Ag3Ga (P-3, γ, D0_b) was studied experimentally, and its unit cell equals a = 7.8 Å, c = 2.88 Å. As measured, BaHf0.8Y0.2O3 (cubic perovskite, oxygen-deficient O3-y, 298 K) is found to have a unit cell of a = 4.184 Å. MgTlPO4 (tridymite-like, monoclinic) was studied experimentally, and its unit cell equals a = 8.383 Å, b = 5.336 Å, c = 9.538 Å. Pu6Co (I4/mcm, U6Mn type) was studied experimentally, and its unit cell equals a = 10.46 Å, c = 5.33 Å. As measured, Ca3SiO5 (M3, crystal from clinker, Z = 6) is found to have a unit cell of a = 12.235 Å, b = 7.073 Å, c = 9.298 Å. As measured, GdH2 (Fm-3m, fluorite, 298 K) is found to have a unit cell of a = 5.303 Å. FePt (P4/mmm, L1_0, face-centred tetragonal cell) was studied experimentally, and its unit cell equals a = 3.87 Å. As measured, FeSe (monolayer, 1 unit cell film epitaxially strained on SrTiO3) is found to have a unit cell of a = 3.9 Å.